Laboratory data

By experiment, one obtains for AlSb (F-43m, zincblende) a work function of 4.86 eV.
Measurements on Al (electrode, literature value used for barrier calculation) yield a work function of 4.28 eV.
By experiment, one obtains for Ir (Fm-3m, (110) face, fcc) a work function of 5.42 eV.
Measurements on Sc2O3 yield a work function of 4.04 eV.
Measurements on Fe (polycrystal) yield a work function of 4.35 eV.
Measurements on Rb (film, film on quartz, 140 K) yield a work function of 2.261 eV.
Measurements on Li yield a work function of 2.87 eV.
Measurements on BeO (effective work function at T, 1400 K) yield a work function of 4.7 eV.
By experiment, one obtains for Hf (Richardson plot, A = 14.5 A/cm2/K2) a work function of 3.53 eV.
Measurements on W (Im-3m, (110) face, bcc) yield a work function of 5.5 eV.
By experiment, one obtains for UN a work function of 3.1 eV.
Measurements on Ni (typical value, 293 K) yield a work function of 4.7 eV.